Reported measurements

- GaAs (cubic): elastic constant C12 (lab-measured) 55 GPa
- Cd (P63/mmc, hcp): elastic constant C12 (lab-measured) 39.8 GPa
- PbTiO3: elastic constant C12 (lab-measured) 90 GPa
- Ta (Im-3m, bcc, 298 K): elastic constant C12 (lab-measured) 160.9 GPa
- Cu0.77Zn0.23 (α): elastic constant C12 (lab-measured) 107.1 GPa
- AlN (hexagonal, extracted by fitting measured SAW data): elastic constant C12 (lab-measured) 140 GPa
- SiO2 (amorphous, fused silica, derived from c11 and c44 by isotropy): elastic constant C12 (lab-measured) 15.2 GPa
- Sc (P63/mmc, α, hexagonal close-packed, adiabatic, 293 K): elastic constant C12 (lab-measured) 45.7 GPa